- GaAs (film, 1e+16 carriers per cm³, MOCVD-grown GaAs, metal deposited in UHV, with Sm): Schottky barrier for electrons (measured) 0.75 eV
- InP (vacuum cleaved, with Ag, 77 K): Schottky barrier for electrons (measured) 0.5 eV
- CdTe (n-type, chemically etched (Br in methanol) surface, approximate, with Ag): Schottky barrier for electrons (measured) 0.7 eV
- ZnSe (with Ag, 300 K): Schottky barrier for electrons (measured) 1.21 eV